Values from experiment

Measurements on Pt0.779Rh0.221 yield a density of 19550 kg/m³. Measurements on MoB (I41/amd, MoB type) yield a density of 8770 kg/m³. Measurements on LiOH yield a density of 1400 kg/m³. By experiment, one obtains for Ca(OH)2 (hexagonal, 298 K) a density of 2240 kg/m³. By experiment, one obtains for La (Im-3m, γ, bcc, high-temperature phase, stable above 868 C) a density of 5970 kg/m³. Measurements on FeS (293 K) yield a density of 4740 kg/m³. Measurements on Pt (800 K) yield a density of 21080 kg/m³. By experiment, one obtains for SiC (cubic, 298 K) a density of 3166 kg/m³.